Values from experiment

In the laboratory, Mg(IO3)2(H2O)4 (monoclinic, 291.65 K) shows a density of 3.3 g/cm³.

According to lab measurements, Fe3Al has a density of 6.53 g/cm³.

In the laboratory, Tl4Hg3Sb2As8S20 (Cmce, vrbaite, calculated from unit cell) shows a density of 5.29 g/cm³.

In the laboratory, Ta2N (hexagonal) shows a density of 15.86 g/cm³.

According to lab measurements, Si3N4 (ceramic, commercial sintered ceramic (IRBAS)) has a density of 3.18 g/cm³.

In the laboratory, BaCO3 shows a density of 4.308 g/cm³.

According to lab measurements, Zn (polycrystal, commercial, 0.08% Pb, hot-rolled) has a density of 7.14 g/cm³.

According to lab measurements, K2Te has a density of 2.5 g/cm³.

According to lab measurements, LuF3 (orthorhombic, 298 K) has a density of 8.3 g/cm³.

In the laboratory, Ce (given as specific gravity) shows a density of 6.9 g/cm³.

According to lab measurements, MnS (α) has a density of 4 g/cm³.

In the laboratory, Cu(N3)2 shows a density of 2.58 g/cm³.

According to lab measurements, Co(NH3)6Br2 has a density of 1.87 g/cm³.

According to lab measurements, U (Cmcm, alpha, 293 K) has a density of 19.045 g/cm³.

In the laboratory, Sn (white (β)) shows a density of 7.31 g/cm³.

According to lab measurements, Ca2Al2SiO6(OH)2 (kamaishilite, X-ray density) has a density of 2.83 g/cm³.

According to lab measurements, MnF2(H2O)(NH3) (298 K) has a density of 2.291 g/cm³.

In the laboratory, SiO2 (quartz, average for natural mineral samples) shows a density of 2.65 g/cm³.

According to lab measurements, LaH2.63 has a density of 5.28 g/cm³.

According to lab measurements, TiC (cubic) has a density of 4.938 g/cm³.

According to lab measurements, Pb (Fm-3m, fcc) has a density of 11.36 g/cm³.

According to lab measurements, NaNH2 (Fddd, orthorhombic) has a density of 1.39 g/cm³.

According to lab measurements, SrCO3 (strontianite, listed as specific gravity) has a density of 3.78 g/cm³.

In the laboratory, Sb2O3 (valentinite, orthorhombic) shows a density of 5.8292 g/cm³.

According to lab measurements, MnCl2 (298 K) has a density of 2.98 g/cm³.

According to lab measurements, Al2O3 (P-4m2, δ (deltalumite), calculated from X-ray cell) has a density of 3.663 g/cm³.

According to lab measurements, BiFe0.99Zr0.01O3 (R3c, ceramic, R3c distorted perovskite, hexagonal axes, X-ray density, 298 K) has a density of 8.33 g/cm³.

According to lab measurements, Bi2S3 (bismuthinite, specific gravity of mineral) has a density of 6.8 g/cm³.

According to lab measurements, CaCe2(CO3)3F2 (parisite-(Ce), hexagonal) has a density of 4.32 g/cm³.

In the laboratory, Cu3SbS4 (famatinite, mineral, 298 K) shows a density of 4.687 g/cm³.

According to lab measurements, SiO2 (α-quartz, ambient conditions) has a density of 2.647 g/cm³.

In the laboratory, PdS (P42/m, 300 K) shows a density of 6.7 g/cm³.